Reported measurements

TiCu (δ, L2a) by measurement -> unit cell a = 4.44 Å, c = 2.86 Å
Al6Si2O13 (mullite) by measurement -> unit cell a = 7.549 Å, b = 7.681 Å, c = 2.884 Å
PuSi2 (I41/amd, α, ThSi2 type) by measurement -> unit cell a = 3.97 Å, c = 13.55 Å
Ba12Zn10Fe84O148 by measurement -> unit cell c = 95.84 Å